Experimental results

Researchers measured Li3K2BP4O14 (orthorhombic, from X-ray cell) and found that its density is 2.646 g/cm³.
When K2MnF4 (I4/mmm, K2NiF4 type) is measured, the density is 3 g/cm³.
Researchers measured Na (given as specific gravity) and found that its density is 0.97 g/cm³.
Researchers measured Pb2As2S5 (dufrénoysite, artificial crystals, specific gravity) and found that its density is 5.505 g/cm³.